Measured properties

composition, source, magnetic order
"SrYCrO4 (Pccn, canted)", experimental, antiferromagnetic
TbRu4P12 (filled skutterudite), experimental, antiferromagnetic